Laboratory data

formula	resistivity (measured) [μΩ cm]
Ni2Si (293 K)	20